Measured properties

compound, source, static permittivity
"Eu2BaZnO5 (ceramic, microwave frequency (GHz))", experimental, 18.1
KF (table mostly at 300 K), experimental, 5.5
"AlN (P63mc, wurtzite, approximate)", experimental, 8.5
"SrCl2 (Fm-3m, fluorite, 298 K)", experimental, 9.2
"LiTaO3 (R3c, congruent composition, constant strain (clamped), in the basal plane)", experimental, 42
"LaAlO3 (at 10 GHz, 300 K)", experimental, 24
"ZnO (film, c-axis oriented sputtered film)", experimental, 10.3
"KCl (Fm-3m, NaCl type)", experimental, 4.85
"Ba0.99((Co0.7Zn0.3)0.3333Nb0.6667)O3 (ceramic, at microwave frequency)", experimental, 33.7
"NaF (Fm-3m, NaCl structure, 200 K)", experimental, 4.92
"Na0.65Ca0.35Al1.35Si2.65O8 (plagioclase, var. andesine, at radio frequencies)", experimental, 6.2
"BaTiO3 (film, evaporated film, approximate value, 298 K)", experimental, 1000
"Ba0.07K0.45Bi0.47TiO3 (ceramic, 298 K)", experimental, 837
"CaNb2O6 (eps11, at 5-500 kHz, along a, 298 K)", experimental, 22.8
"Ba4Eu9.33Ti18O54 (ceramic, at microwave frequency)", experimental, 77
ZnS, experimental, 8.6
"BaTiO3 (tetragonal, constant stress, [111]-poled multidomain, 13.3 um domains, along [111], 298 K)", experimental, 2087
"Ba4Sm1.867Nd7.467Ti17.1Sn0.9O54 (ceramic, microwave frequency, sintered 1360 C for 12 h)", experimental, 80
"NaAlSi2O6 (jadeite, 298 K)", experimental, 10
"Al2O3 (R-3c, corundum, at 60 Hz, 298 K)", experimental, 9
"SiO2 (amorphous, fused silica, at radar frequencies)", experimental, 3.7
"AlN (ceramic, at 1 MHz, sintered substrate with a few % sintering aid)", experimental, 9
"K0.5Na0.5NbO3 (ceramic, orthorhombic, air-fired)", experimental, 290
"Al2O3 (ceramic, 99% density)", experimental, 9.8